compound, source, unit cell
"Ca (α, fcc, 293 K)", lab-measured, a = 5.582 Å